Measured properties

- LiH3(SeO3)2 (Pc, Li-O(6), for Li-O, 298 K): bond length (experimental) 2.187 Å
- Y0.8Pr0.2Ba2Cu3O7 (orthorhombic, Cu(1)-O(1) bond, for Cu-O): bond length (experimental) 1.8498 Å
- BaTiO3 (Ba-O1 bond, for Ba-O): bond length (experimental) 2.833 Å
- Ni80P20 (amorphous, mean first-neighbour distance, for P-Ni): bond length (experimental) 2.28 Å
- Ar (solid, for Ar-Ar): bond length (experimental) 3.84 Å
- InSb (for In-Sb): bond length (experimental) 2.806 Å
- PBr5 (in PBr4 unit, for P-Br): bond length (experimental) 2.2 Å
- NaAlSi3O8 (low albite, mean over T2O tetrahedron, Amelia, for Si-O): bond length (experimental) 1.614 Å
- SN (P21/c, polymeric (SN)x, longer of two intrachain bonds, for S-N): bond length (experimental) 1.628 Å
- BaRuO3 (rhombohedral, three shorter Ru-O distances, for Ru-O): bond length (experimental) 1.96 Å
- CaIrO3 (Pnma, polycrystal, perovskite, GdFeO3 type, shortest, Ir-O1 bond, for Ir-O, 298 K): bond length (experimental) 2.006 Å
- K2Ce(NO3)5(H2O)2 (Fdd2, shortest of several, for Ce-O): bond length (experimental) 2.584 Å
- EuF2 (Fm-3m, fluorite, for Eu-F): bond length (experimental) 2.51 Å
- Bi2Mn4O10 (shortest of several Mn-O distances, for Mn-O): bond length (experimental) 1.83 Å
- Zn (P63/mmc, hcp, for Zn-Zn, in the basal plane): bond length (experimental) 2.6648 Å
- AlN (for Al-N): bond length (experimental) 1.87 Å
- PdPS (Pbcn, PdPS type, orthorhombic, for P-P): bond length (experimental) 2.21 Å
- NdPO2S2(H2O)5.5 (P21/c, shorter of two P-O distances, for P-O): bond length (experimental) 1.531 Å
- Ca3Al2(SiO4)3 (grossular, mean of six cation-oxygen distances in octahedral site, for Al-O): bond length (experimental) 1.924 Å
- (NH4)2SO4 (Pna21, ferroelectric, N(1)-H(3), low temperature, for N-H): bond length (experimental) 1.04 Å
- Cu2GeO4 (I41/amd, hausmannite type, for Cu-O): bond length (experimental) 1.94 Å
- BaMnF5(H2O) (equatorial F, medium bond, for Mn-F): bond length (experimental) 1.869 Å
- Li6BeZrF12 (F_A site of dodecahedron, for Zr-F): bond length (experimental) 2.16 Å
- Cu3TiO4 (linearly coordinated Cu+, for Cu-O): bond length (experimental) 1.84 Å